Laboratory data

Task: give the experimental result for LaSi2 (load 50 g).
Answer: microindentation hardness 340 kgf/mm²

Q: What microindentation hardness has been measured for ThC (Fm-3m, B1)?
A: 850 kgf/mm².

Q: What microindentation hardness has been measured for Mg3Si4O10(OH)2 (talc)?
A: 2.4 kgf/mm².

Q: What microindentation hardness has been measured for TiB2 (ceramic, approximate, high-pressure hot-pressed, 95% dense, 298 K)?
A: 3600 kgf/mm².